Laboratory data

As measured, KNO3 (orthorhombic, 299 K) is found to have a unit cell of a = 6.431 Å, b = 9.164 Å, c = 5.414 Å.

Cs2U(SO4)3(H2O)2 was studied experimentally, and its unit cell equals a = 6.467 Å, b = 12.782 Å, c = 16.366 Å.

As measured, K6Sn4(SO4)6Br2 (P63, apatite) is found to have a unit cell of c = 7.582 Å.

As measured, Mn2O3 (α, orthorhombic) is found to have a unit cell of a = 9.412 Å, b = 9.418 Å, c = 9.423 Å.